Measurements on Na0.44Ca0.56Al1.56Si2.44O8 (plagioclase, natural An56, finely twinned, treated as monoclinic, X=a Y=b Z=c*) yield an elastic constant C13 of 44.1 GPa. Measurements on LaNi5 (hexagonal) yield an elastic constant C13 of 84.8 GPa. Measurements on Zr (P63/mmc, α, 298 K) yield an elastic constant C13 of 65.3 GPa. By experiment, one obtains for Al4SiO8 (mullite, 298 K) an elastic constant C13 of 96.22 GPa.